Values from experiment

Fe2As (P4/nmm, for Fe) by measurement -> effective paramagnetic moment 4.66 μB
Ni0.9111Cu0.0379Si0.0510 (fcc, modified Curie-Weiss fit with Pauli term, for Ni) by measurement -> effective paramagnetic moment 1.261 μB
Fe0.107Co0.893As3 (skutterudite, per Fe atom, core diamagnetism of CoAs3 subtracted, for Fe) by measurement -> effective paramagnetic moment 2.71 μB
UAl2 (approximate, high-temperature Curie-Weiss fit with constant term, for U) by measurement -> effective paramagnetic moment 2.94 μB
Na3FeF6 (for Fe) by measurement -> effective paramagnetic moment 5.95 μB
Ce0.4Pr0.6Al2 (average over both rare-earth atoms) by measurement -> effective paramagnetic moment 3.16 μB
PrO2 (Curie law without Weiss constant, for Pr) by measurement -> effective paramagnetic moment 2.24 μB
VCl2 (CdI2 type, for V) by measurement -> effective paramagnetic moment 3.96 μB
RbCoF3 (for Co, 298 K) by measurement -> effective paramagnetic moment 4.18 μB
XeMn2F14 (for Mn, 4 to 294 K) by measurement -> effective paramagnetic moment 3.81 μB
GdS (for Gd) by measurement -> effective paramagnetic moment 7.93 μB
ZnCr2S4 (for Cr) by measurement -> effective paramagnetic moment 3.66 μB